Experimental results

When Ge (low dopant concentration, for In) is measured, the diffusion prefactor D0 is 33 cm²/s. When Zn (P63/mmc, hcp, bulk self-diffusion, for Zn) is measured, the diffusion prefactor D0 is 0.13 cm²/s.